Values from experiment

formula & method & unit cell \\
\hline
ThCl4 (I41/amd, β) & experiment & c = 7.483 Å \\
Pb5(AsO4)3Cl (mimetite-M (clinomimetite), monoclinic, unique axis c, gamma 119.88 deg) & experiment & a = 10.189 Å, b = 20.371 Å, c = 7.46 Å \\
Mg3Al4N6 (hexagonal) & experiment & a = 3.239 Å, c = 15.6 Å \\
K3BP3O9(OH)3 (monoclinic) & experiment & a = 24.546 Å, b = 7.363 Å, c = 14.062 Å \\